Experiments find that HgPt (from two-phase Hg63Pt37 sample) has a Debye temperature of 206 K.
Experiments find that Ti0.47V0.53 (β (bcc), from measured elastic constants by VRH averaging, elastic) has a Debye temperature of 355 K.
Experiment gives KCl (sylvite, calorimetric, 23 to 550 K) a Debye temperature of 230 K.
Experiments find that YNi3.5Al1.5 (polycrystal, Haucke compound, under 2% second phase, calorimetric) has a Debye temperature of 473.1 K.
Experiments find that Fe (fitted where Cv is about half the Dulong-Petit value, calorimetric) has a Debye temperature of 420 K.
Experiment gives Os (Grüneisen-Bloch, from a third of the characteristic temperature up to it, resistivity) a Debye temperature of 340 K.
Experiment gives Zn (P63/mmc, hcp, from specific heat between θ/2 and θ, calorimetric) a Debye temperature of 240 K.
Experiments find that Ga2O3 (C2/m) has a Debye temperature of 738 K.
Experiments find that PbTe (calorimetric, 200 K) has a Debye temperature of 125 K.
Experiment gives KI (low-temperature limit, calorimetric, 0 K) a Debye temperature of 132 K.
Experiment gives TlSe (I4/mcm, tetragonal) a Debye temperature of 180 K.
Experiment gives Fe (Im-3m, α, constant value above about 0.1 of the Debye temperature, calorimetric) a Debye temperature of 430 K.
Experiment gives Dy (limiting value at 0 K; ultrasonic or calorimetric, not stated which) a Debye temperature of 179 K.
Experiment gives C (Fd-3m, diamond, effective value at T, natural type Ia, calorimetric, 300 K) a Debye temperature of 1861 K.
Experiments find that KCl (Fm-3m, NaCl structure, from elastic constants, zero pressure, elastic) has a Debye temperature of 224 K.
Experiment gives Zn (from mean-square displacement parallel to c, Debye-model fit, along c) a Debye temperature of 149 K.
Experiments find that Ta (low-temperature limit, calorimetric) has a Debye temperature of 240 K.
Experiments find that Ba8Ga16Si30 (from framework atomic displacement parameters, diffraction) has a Debye temperature of 416 K.
Experiment gives CsBr (Pm-3m, CsCl structure, Hill average of single-crystal constants, elastic, 300 K) a Debye temperature of 136.5 K.
Experiments find that Mn3AlN (polycrystal, calorimetric) has a Debye temperature of 614 K.
Experiments find that Kr (solid, from recoilless fraction, simple Debye model, 4.2 K) has a Debye temperature of 61 K.
Experiments find that TiNi2Al (Fm-3m, Heusler) has a Debye temperature of 411 K.
Experiments find that COS (from low-temperature heat capacity, calorimetric) has a Debye temperature of 95 K.
Experiment gives Rh (fitted from about one third of Debye temperature up to it, resistivity) a Debye temperature of 370 K.
Experiments find that GaSb (273 K) has a Debye temperature of 240 K.
Experiment gives Zn (crystalline state) a Debye temperature of 339 K.
Experiment gives NaCl (approximate, from heat capacity fit, calorimetric) a Debye temperature of 281 K.
Experiment gives Au (film, evaporated, annealed at 400 C, resistivity, 78 to 293 K) a Debye temperature of 184 K.
Experiments find that PbTe (Fm-3m, rock salt, elastic) has a Debye temperature of 164 K.
Experiment gives ZnTe (F-43m, sphalerite, 0 K) a Debye temperature of 226 K.
Experiments find that C (Fd-3m, diamond) has a Debye temperature of 2230 K.
Experiments find that Cu0.83Pd0.17 (disordered, calorimetric) has a Debye temperature of 327 K.